Reported measurements

## Co (K1, uniaxial, 293 K)
Measured results
magnetic anisotropy constant: 0.43 MJ/m³

## Co0.82Cr0.18 (film, perpendicular anisotropy constant, 4000 A film)
Measured results
magnetic anisotropy constant: 0.12 MJ/m³

## BaFe12O19 (approximate value)
Measured results
magnetic anisotropy constant: 0.3 MJ/m³

## Y3In0.20Fe4.80O12 (298 K)
Measured results
magnetic anisotropy constant: -0.0004 MJ/m³

## Y2.9La0.1Fe3.8Ga1.2O12 (film, cubic K1, epitaxial on (111) Gd3Ga5O12)
Measured results
magnetic anisotropy constant: -4.7e-05 MJ/m³

## Y2Fe17 (4.2 K)
Measured results
magnetic anisotropy constant: -2.5 MJ/m³

## Fe0.5Ni0.5 (K1, 293 K)
Measured results
magnetic anisotropy constant: 0.0033 MJ/m³

## Fe0.5Ni0.5 (fcc, K1; nominal composition, 287 K)
Measured results
magnetic anisotropy constant: 0.0033 MJ/m³